Values from experiment

Task: give the experimental result for Cu3AsS4 (I-42m, luzonite, 299 K).
Answer: density 4.5 g/cm³

Q: What density has been measured for Sr2(B5O8(OH))2B(OH)3(H2O) (Cc, veatchite, measured specific gravity)?
A: 2.7 g/cm³.

Task: give the experimental result for ThGeTe (powder, tetragonal).
Answer: density 9 g/cm³

Task: give the experimental result for MnV2O4 (Fd-3m, cubic spinel).
Answer: density 4.7 g/cm³

Q: What density has been measured for PbPtF6 (R-3m, powder, BaGeF6 type)?
A: 8 g/cm³.

Q: What density has been measured for NaCe(SO4)2(H2O) (P3121, X-ray density)?
A: 3.4 g/cm³.

Q: What density has been measured for USi (orthorhombic)?
A: 10 g/cm³.

Q: What density has been measured for ZnS (α)?
A: 4.1 g/cm³.

Q: What density has been measured for MnS2 (hauerite)?
A: 3.5 g/cm³.

Q: What density has been measured for KMg3(AlSi3O10)(OH)2 (phlogopite 1M, 298 K)?
A: 2.8 g/cm³.

Q: What density has been measured for Y (α, 300 K)?
A: 4.5 g/cm³.

Task: give the experimental result for Yb (α, 293 K).
Answer: density 7 g/cm³